Measured properties

GeLi5N3 (Ia-3, fluorite superstructure) | measured | unit cell a = 9.66 Å
BiOCl (P4/nmm, tetragonal) | measured | unit cell a = 3.883 Å, c = 7.347 Å
LuVO4 (I41/amd, zircon type) | measured | unit cell a = 7.024 Å, c = 6.232 Å
Sc2TiIr5B2 (P4/mbm, Ti3Co5B2 type, 298 K) | measured | unit cell a = 9.329 Å, c = 3.103 Å
Cu3PS4 (enargite type) | measured | unit cell b = 6.326 Å
NbC0.83 (Fm-3m, B1 (rock-salt type), disordered vacancies) | measured | unit cell a = 4.453 Å
SmCrO3 (orthorhombic Pbnm) | measured | unit cell a = 5.367 Å, b = 5.496 Å, c = 7.649 Å
Mg5(CO3)4(OH)2(H2O)4 (hydromagnesite) | measured | unit cell a = 18.54 Å, c = 8.42 Å
Ni10P3Sn5 (powder, T3, triclinic Ni10P3Sn5 type) | measured | unit cell c = 10.112 Å
CoS2 (Pa-3) | measured | unit cell a = 5.535 Å
NaWO3 (E2_1 (perovskite type)) | measured | unit cell a = 3.84 Å
Ga3Ge6Ni13 (P3121) | measured | unit cell a = 7.849 Å, c = 15.036 Å
YBa2Cu3O7 (orthorhombic, oxygen content 7-delta) | measured | unit cell a = 3.836 Å, b = 3.883 Å, c = 11.68 Å
SrMoO3 (perovskite type) | measured | unit cell a = 3.975 Å
BaC2 (tetragonal) | measured | unit cell a = 6.233 Å, c = 7.064 Å
Mg2NiH0.3 (P6222, α, Mg2Ni type) | measured | unit cell a = 5.232 Å, c = 13.404 Å
ZrP (P-6m2, β, γ-MoC type) | measured | unit cell a = 3.677 Å, c = 12.52 Å
Yb3O(OH)5Cl2 (Y3O(OH)5Cl2 type) | measured | unit cell c = 8.21 Å
LiB3O5 (293 K) | measured | unit cell a = 8.444 Å, b = 7.378 Å, c = 5.142 Å
ZnI2 (R-3m, trigonal R-3m) | measured | unit cell a = 4.28 Å, c = 21.5 Å
Cs(UO2)2F5 | measured | unit cell a = 12.149 Å, b = 11.862 Å, c = 12.366 Å
HgAl2Se4 | measured | unit cell c = 10.74 Å
Ag (Fm-3m, fcc) | measured | unit cell a = 4.06 Å
LaOs4As12 (Im-3, filled skutterudite) | measured | unit cell a = 8.544 Å
Pt2Ge3 (orthorhombic) | measured | unit cell a = 16.441 Å, b = 3.377 Å, c = 6.202 Å
Na8(GaSiO4)6(BH4)2 (P-43n, powder, sodalite) | measured | unit cell a = 8.959 Å
Am2O3 (α, hexagonal) | measured | unit cell a = 3.805 Å
WSi2 (tetragonal) | measured | unit cell a = 3.218 Å, c = 7.896 Å
LiSbO3 (powder, orthorhombic) | measured | unit cell a = 4.899 Å, b = 8.48 Å, c = 5.182 Å
ZnTe (film, 1.2e+20 carriers per cm³, heavily N-doped p-type epitaxial film, in-plane, along [100]) | measured | unit cell a = 6.078 Å
CsI3 (D0_16 type) | measured | unit cell a = 6.82 Å, b = 9.95 Å, c = 11.02 Å
GdNi5 (hexagonal) | measured | unit cell a = 4.9 Å, c = 3.97 Å